In the laboratory, Zr shows a melting point of 2105 K.